TbNi2B2C (average over squared spin-density wave, for Tb, 1.7 K) was studied experimentally, and its ordered moment equals 7.78 μB. Fe3P (I-4, Fe3P type, Fe(I) site, for Fe) was studied experimentally, and its ordered moment equals 2.12 μB. YMnO3 (hexagonal YMnO3 type, for Mn) was studied experimentally, and its ordered moment equals 3.5 μB. As measured, MnSO4 (Cmcm, orthorhombic, for Mn, 4.2 K) is found to have an ordered moment of 4.8 μB. NpFeGa5 (P4/mmm, HoCoGa5 type, for Fe, in the basal plane) was studied experimentally, and its ordered moment equals 0.24 μB. As measured, Er2Fe14BH2.58 (P42/mnm, 8j2 site, for Fe, 25 K) is found to have an ordered moment of 2.85 μB. TbRu2Ge2 (square-modulated structure, for Tb, along c, 4.2 K) was studied experimentally, and its ordered moment equals 9.06 μB. As measured, NiMnO3 (for Mn) is found to have an ordered moment of 2.2 μB. FePd3 (ordered, for Fe, 300 K) was studied experimentally, and its ordered moment equals 2.37 μB. As measured, Fe2SiO4 (Pnma, fayalite, M2 site, for Fe, 35 K) is found to have an ordered moment of 3.83 μB. As measured, YNiO3 (Ni4+ site, contracted octahedra, for Ni) is found to have an ordered moment of 0.7 μB. La0.6Sr0.4FeO2.804 (powder, quenched from 1500 C, for Fe, 298 K) was studied experimentally, and its ordered moment equals 3.44 μB. As measured, Nd0.4Y0.6MnO3 (powder, amplitude of incommensurate spin density wave, sample contains impurities, for Mn, along b, 2 K) is found to have an ordered moment of 4.2 μB. As measured, Ce (for Ce, 4.2 K) is found to have an ordered moment of 0.62 μB. TbSb (NaCl type, low temperature, for Tb) was studied experimentally, and its ordered moment equals 8.2 μB. HoNi2B2C (for Ho, 1.5 K) was studied experimentally, and its ordered moment equals 8.6 μB.